Measured properties

By experiment, one obtains for CsMnCl3 (CsMnCl3 I (rhombohedral, 9-layer)) a density of 3.48 g/cm³. Measurements on Bi yield a density of 9.827 g/cm³. By experiment, one obtains for TlCN (CsCl type) a density of 5.96 g/cm³. By experiment, one obtains for AgHgAsS3 (C2/c, laffittite, calculated from X-ray cell) a density of 6.195 g/cm³. Measurements on Si3N4 (P31c, powder, α, X-ray density) yield a density of 3.19 g/cm³. By experiment, one obtains for CdAl2Se4 (tetragonal, chalcopyrite type) a density of 4.5 g/cm³. Measurements on Os (293 K) yield a density of 22.6 g/cm³. By experiment, one obtains for Cu11GeAsFe4S16 (renierite, tetragonal, calculated from X-ray cell) a density of 4.5 g/cm³. By experiment, one obtains for FeAl2(PO4)2(OH)2(H2O)7 (P-1, vauxite, measured specific gravity) a density of 2.39 g/cm³. By experiment, one obtains for Ni3Pb2S2 (rhombohedral (shandite), calculated from X-ray cell) a density of 8.87 g/cm³. By experiment, one obtains for Al (99.996% purity, 293 K) a density of 2.6989 g/cm³. By experiment, one obtains for CeSi2 (tetragonal) a density of 5.45 g/cm³. By experiment, one obtains for Ca2Al(OH)6Cl(H2O)2 (R-3, Friedel's salt) a density of 2.08 g/cm³. By experiment, one obtains for SNSb2F11 (P21/c, 293 K) a density of 3.328 g/cm³. Measurements on H2Ca4Mg(AsO4)4(H2O)12 (picropharmacolite) yield a density of 2.62 g/cm³. Measurements on Sc (P63/mmc, hcp, 293 K) yield a density of 2.98 g/cm³.